Measured properties

| compound | optical gap [eV], experimental |
|---|---|
| CdTe (film, electrodeposited, UV-Vis absorption) | 1.44 |
| EuTe (Fm-3m, NaCl structure, absorption edge, optical absorption, 300 K) | 2.0 |
| Ag2S (powder, monoclinic, diffuse reflectance Tauc plot) | 1.05 |
| As2Se3 (amorphous, Tauc extrapolation, quadratic law, optical absorption, 298 K) | 1.76 |